Measured properties

As measured, (CaO)2(Al2O3)(H2O)8 (α1) is found to have a density of 1.95 g/cm³.
CdHg(SCN)4 (tetragonal) was studied experimentally, and its density equals 3.254 g/cm³.
Fe0.362Co0.638 (65 wt% Co) was studied experimentally, and its density equals 8.25 g/cm³.
La3Rh4Ge4 (Immm, U3Ni4Si4 type) was studied experimentally, and its density equals 8.32 g/cm³.
FeCl2 (lawrencite, 298 K) was studied experimentally, and its density equals 3.16 g/cm³.
SbF3 (orthorhombic, 298 K) was studied experimentally, and its density equals 4.38 g/cm³.
As measured, Pr (298 K) is found to have a density of 6.71 g/cm³.
Al (commercial purity (2S), 298 K) was studied experimentally, and its density equals 2.694 g/cm³.
As measured, H2O (ice VI, 98 K) is found to have a density of 1.31 g/cm³.
Fe1.96Mg0.66Mn0.33Ca0.09Al1.96Si3O12 (garnet, 298 K) was studied experimentally, and its density equals 4.131 g/cm³.
Cu2ZnSiS4 (α, orthorhombic) was studied experimentally, and its density equals 3.964 g/cm³.
Au4Al (P4132, cubic) was studied experimentally, and its density equals 16.2 g/cm³.
Fe7S8 (C2/c, monoclinic pyrrhotite, X-ray density) was studied experimentally, and its density equals 4.62 g/cm³.
As measured, Cu2ZnSiS4 (Pmn21, wurtz-stannite, 300 K) is found to have a density of 3.968 g/cm³.
Np (orthorhombic) was studied experimentally, and its density equals 20.25 g/cm³.
As measured, Fe2O3 (γ, spinel, 293 K) is found to have a density of 4.89 g/cm³.
As measured, La(PO3)3 (amorphous, melt-quenched glass) is found to have a density of 3.26 g/cm³.
FeS (P-62c, troilite) was studied experimentally, and its density equals 4.83 g/cm³.
NH4BF4 (288 K) was studied experimentally, and its density equals 1.87 g/cm³.
Ca2Zn4Fe8(PO4)9(OH)9(H2O)16 (jungite) was studied experimentally, and its density equals 2.843 g/cm³.
As measured, SiO2 (coesite, 298 K) is found to have a density of 2.911 g/cm³.
As measured, Cu3AsSe4 (sphalerite type) is found to have a density of 5.61 g/cm³.
As measured, Pb3O4 (minium, 298 K) is found to have a density of 9.07 g/cm³.
As measured, FeCO3 (R-3c, siderite, approximate specific gravity of mineral) is found to have a density of 3.85 g/cm³.